{"formula": "W5Si3", "source": "measured", "superconducting temperature [K]": 2.8}
{"formula": "NbN (Fm-3m, B1)", "source": "measured", "superconducting temperature [K]": 16}
{"formula": "Au0.167Pd0.166Te0.667 (Pm-3m, simple cubic, metastable phase)", "source": "measured", "superconducting temperature [K]": 4.6}
{"formula": "Bi2Sr2CaCu2O8 (polycrystal, multi-crystal sample)", "source": "measured", "superconducting temperature [K]": 85}
{"formula": "LaO0.75FeAs (oxygen-deficient)", "source": "measured", "superconducting temperature [K]": 20}
{"formula": "Tb0.1Y0.9Ni2B2C", "source": "measured", "superconducting temperature [K]": 13}
{"formula": "K3C60 (fcc)", "source": "measured", "superconducting temperature [K]": 19}
{"formula": "B0.0053C0.9947 (film, diamond, onset, boron-doped diamond 0.53% B, (111)-oriented film)", "source": "measured", "superconducting temperature [K]": 7.4}
{"formula": "RbEuFe4As4 (P4/mmm, 1144 type)", "source": "measured", "superconducting temperature [K]": 37}
{"formula": "Bi1.95Sr1.65La0.4CuO6 (approximate)", "source": "measured", "superconducting temperature [K]": 14}
{"formula": "U0.9848Sc0.0152Be13", "source": "measured", "superconducting temperature [K]": 0.7}
{"formula": "Y(Ba0.9Sr0.1)2Cu3O7 (ceramic, 123 type, resistive midpoint, oxygen content 7-y)", "source": "measured", "superconducting temperature [K]": 87}
{"formula": "AuIn2", "source": "measured", "superconducting temperature [K]": 0.21}
{"formula": "Lu0.6Ca0.4Ba1.6Sr0.4Cu3O6 (polycrystal, RE-123 structure)", "source": "measured", "superconducting temperature [K]": 53}
{"formula": "Am (Am-I)", "source": "measured", "superconducting temperature [K]": 0.79}
{"formula": "Nb3Ru2 (tetragonal)", "source": "measured", "superconducting temperature [K]": 1.2}
{"formula": "NbN0.92 (Fm-3m, B1 (NaCl type))", "source": "measured", "superconducting temperature [K]": 16}
{"formula": "(Pb0.5Cu0.5)(Sr0.8975Eu0.1025)2(Eu0.75Ce0.25)2Cu2O9.30 (ceramic, (Pb/Cu)-1222, onset, annealed in 90 atm oxygen)", "source": "measured", "superconducting temperature [K]": 32}
{"formula": "V0.8Nb0.8Mo1.4Al0.5Ga0.5 (Pm-3n, A15)", "source": "measured", "superconducting temperature [K]": 3.2}
{"formula": "Tl2Ba2CaCu2O8 (Tl-2212, one sample of several)", "source": "measured", "superconducting temperature [K]": 101}
{"formula": "HfB (Fm-3m, B1 (NaCl type))", "source": "measured", "superconducting temperature [K]": 3.1}
{"formula": "NbB (Cmcm, B_f, low-temperature modification)", "source": "measured", "superconducting temperature [K]": 8.2}
{"formula": "ThRh4B4 (upper end of transition width, zero pressure)", "source": "measured", "superconducting temperature [K]": 4.5}
{"formula": "Nb0.8Sn0.2 (Pm-3n, A15, heat-treated 1823 K, 4 hours)", "source": "measured", "superconducting temperature [K]": 5.5}